Measured properties

Experiment gives La0.6Pb0.4MnO3 (second of two determination methods) a Curie temperature of 348.5 K.
Experiment gives Lu2Co17 (P63/mmc, Th2Ni17 type) a Curie temperature of 1196 K.
Experiments find that Gd3Fe5O12 (Ia-3d, garnet) has a Curie temperature of 561 K.
Experiments find that GdCr6Al6 (I4/mmm, ThMn12 type) has a Curie temperature of 170 K.
Experiments find that MnCr2O4 (ferrimagnetic ordering) has a Curie temperature of 43 K.
Experiments find that NdFe10.5Mo1.5 (I4/mmm, ThMn12 type) has a Curie temperature of 440 K.
Experiments find that Pr0.6Sr0.4MnO3 has a Curie temperature of 320 K.
Experiment gives La0.5Ca0.5MnO3 (approximate, in 1 T field) a Curie temperature of 225 K.
Experiment gives EuSe (approximate) a Curie temperature of 2.5 K.
Experiments find that LiNi0.5Mn1.5O4 (spinel) has a Curie temperature of 130 K.
Experiment gives Fe21Mo2C6 (Fm-3m, Cr23C6 type) a Curie temperature of 492 K.
Experiment gives ThCo5 a Curie temperature of 415 K.
Experiments find that MgFe2O4 (spinel) has a Curie temperature of 713 K.
Experiments find that HoFe0.8Mn1.2 (Fd-3m, powder, C15 (MgCu2 type)) has a Curie temperature of 159 K.
Experiment gives GdAg0.8In0.2 a Curie temperature of 24 K.
Experiments find that Ni95.3Co0.7V3.5 (polycrystal) has a Curie temperature of 492 K.